Experimental results

In the laboratory, HfS2 (indirect) shows a band gap of 2.0 eV.

According to lab measurements, VOCl (Pmmn) has a band gap of 2.0 eV.